According to lab measurements, TaFeTe4 (C2/m, α, 295 K) has a density of 8.4 g/cm³. In the laboratory, YAlO3 (orthorhombic) shows a density of 5.3 g/cm³. According to lab measurements, PbBi2S4 (galenobismutite, given as specific gravity) has a density of 7 g/cm³. In the laboratory, Zr (α, hcp, 293 K) shows a density of 6.5 g/cm³. In the laboratory, B4C (theoretical density, 21.7 wt% C) shows a density of 2.5 g/cm³. According to lab measurements, Cs5In3As4 (monoclinic, X-ray density) has a density of 5.2 g/cm³. In the laboratory, C (P63/mmc, graphite, 293 K) shows a density of 2.2 g/cm³. In the laboratory, Gd3Sc2Al3O12 (garnet) shows a density of 5.8 g/cm³. According to lab measurements, Ir (initial density of shock samples) has a density of 22 g/cm³. In the laboratory, K4MnCl6 (R-3c, K4CdCl6 type, 293 K) shows a density of 2.3 g/cm³. In the laboratory, MnO (Fm-3m, manganosite, specific gravity of mineral, 298 K) shows a density of 5.4 g/cm³. According to lab measurements, SiO2 (high cristobalite (cubic), high-temperature form, stable 1470-1713 C) has a density of 2.2 g/cm³. In the laboratory, Se (given as specific gravity) shows a density of 4.8 g/cm³. In the laboratory, CsSmGeSe4 (orthorhombic) shows a density of 5.1 g/cm³. In the laboratory, RbBH4 shows a density of 1.9 g/cm³. In the laboratory, WC (hexagonal) shows a density of 16 g/cm³.